Measured properties

Task: give the experimental result for Mg44.1Zn41.0Al14.9 (1/1 approximant).
Answer: Debye temperature 305 K

Task: give the experimental result for Cr (bcc).
Answer: Debye temperature 424 K

Q: What Debye temperature has been measured for Zn (hexagonal)?
A: 234 K.

Task: give the experimental result for Ag (average of fits to heat capacity, 35-273 K, calorimetric).
Answer: Debye temperature 214 K

Task: give the experimental result for YBa2Cu3O7 (C/T vs T^2 fit, T^2 = 0.16-36 K^2, sample with double transition, Schottky part omitted, calorimetric).
Answer: Debye temperature 371 K

Q: What Debye temperature has been measured for Cu (fitted from about one third of Debye temperature up to it, resistivity)?
A: 320 K.

Q: What Debye temperature has been measured for W?
A: 390 K.

Q: What Debye temperature has been measured for CoSi2?
A: 510 K.

Task: give the experimental result for Ne (solid, fit at T near theta/2, calorimetric).
Answer: Debye temperature 60 K

Task: give the experimental result for HfNi2Sn (Heusler).
Answer: Debye temperature 280 K

Task: give the experimental result for Zn (low-temperature limit, calorimetric).
Answer: Debye temperature 300 K

Task: give the experimental result for As (Debye fit where cv is half the Dulong-Petit value, calorimetric).
Answer: Debye temperature 285 K

Q: What Debye temperature has been measured for Er (limiting value at 0 K; ultrasonic or calorimetric, not stated which)?
A: 192 K.

Task: give the experimental result for Th (Fm-3m, fcc, from specific heat between θ/2 and θ, calorimetric).
Answer: Debye temperature 140 K

Q: What Debye temperature has been measured for TlSr2PrCu2O7 (ceramic, 1212, minor 1201 phase present, elastic, 80 K)?
A: 279 K.

Q: What Debye temperature has been measured for Cs (effective value at T near half the Debye temperature, calorimetric)?
A: 45 K.

Q: What Debye temperature has been measured for Ge (Fd-3m, diamond)?
A: 370 K.

Task: give the experimental result for FeS2 (from heat capacity near T = half theta, calorimetric).
Answer: Debye temperature 630 K

Q: What Debye temperature has been measured for RbCl (low-temperature limit, calorimetric)?
A: 165 K.

Q: What Debye temperature has been measured for Ge (Fd-3m, diamond type, high-temperature value, at T near Debye temperature, calorimetric)?
A: 390 K.

Task: give the experimental result for CsBr (approximate high-temperature limit, calorimetric).
Answer: Debye temperature 144 K

Q: What Debye temperature has been measured for MgCNi3 (Pm-3m, cubic anti-perovskite)?
A: 280 K.

Task: give the experimental result for NaI (low-temperature limit, near 0 K, calorimetric).
Answer: Debye temperature 164 K

Task: give the experimental result for Ge (Fd-3m, diamond, 300 K).
Answer: Debye temperature 374 K